| composition | piezoelectric coefficient e15 [C/m²], experimental |
|---|---|
| BaTiO3 (ceramic, poled, low signal, 298 K) | 11.4 |
| Pb(Zn0.3333Nb0.6667)0.92Ti0.08O3 ([001]C-poled) | 10.1 |
| LiTaO3 | 2.72 |
| LiNbO3 | 3.631 |